Reported measurements

compound & method & saturation moment per atom [μB] \\
\hline
Fe0.8Co0.2 & experiment & 2.4 \\
Ba3Co2Fe24O41 (Z-type hexagonal ferrite, 0 K) & experiment & 0.45 \\